Measured properties

ThAl3 | experimental | density 6.1 g/cm³
TiB2 (polycrystal, purity > 98%, 1773 K) | experimental | density 4.3 g/cm³
Al2Si2O5(OH)4 (P1, kaolinite, from X-ray cell) | experimental | density 2.6 g/cm³
S (α, orthorhombic) | experimental | density 2 g/cm³
MgS2O6(H2O)6 (triclinic) | experimental | density 1.7 g/cm³
CsYSiS4 (orthorhombic, calculated from X-ray cell) | experimental | density 3.4 g/cm³
BeO (ceramic, sintered, 99.5% purity) | experimental | density 2.9 g/cm³
Y4Al(SiO4)2(OH)2F5 (P1, kuliokite-(Y), calculated from cell) | experimental | density 4.3 g/cm³
MgV2O4 (Fd-3m, spinel) | experimental | density 4.2 g/cm³
BN (P63mc, wurtzite, calculated from X-ray data) | experimental | density 3.5 g/cm³
CuPb1.5SiSe4 (cubic, calculated from X-ray cell) | experimental | density 6.5 g/cm³
Na2HPO4(H2O)7 (P21/c) | experimental | density 1.7 g/cm³